The conduction band of CsCdGdSe₃ lies 2.6 eV above its valence band.

How wide is the bandgap in gadolinium sesquichloride (Gd₂Cl₃)? It's around 0.85 eV.

The accepted value for the bandgap of gadolinium oxyorthosilicate is 5.95 eV.

Y₂GdSbO₇ ($E_g$ = 2.44 eV) is a semiconductor.